Measurements on Al2O3 yield a Poisson's ratio of 0.3. By experiment, one obtains for Ti (polycrystal, commercial-purity titanium, grades 1 and 2, 298 K) a Poisson's ratio of 0.32. By experiment, one obtains for Pd77.5Cu6Si16.5 (amorphous) a Poisson's ratio of 0.4. By experiment, one obtains for Pb (polycrystal, fcc, derived from measured Young's and bulk moduli) a Poisson's ratio of 0.434. By experiment, one obtains for NaCl (treated as isotropic solid) a Poisson's ratio of 0.248. By experiment, one obtains for Ge (Fd-3m, diamond, along [100], 300 K) a Poisson's ratio of 0.26. Measurements on Ho (polycrystal, 298 K) yield a Poisson's ratio of 0.23. By experiment, one obtains for SiC (ceramic, hot-pressed) a Poisson's ratio of 0.174.